Reported measurements

- CdTe (bulk, approximate): zone-centre LO phonon (measured) 21.1 meV
- SiC (F-43m, β, 300 K): zone-centre LO phonon (measured) 120.5 meV